Values from experiment

| composition | density [g/cm³], experimental |
|---|---|
| BaSO4 (Pnma, barite, approximate relative density) | 4.5 |
| Cs (Im-3m, bcc) | 1.98 |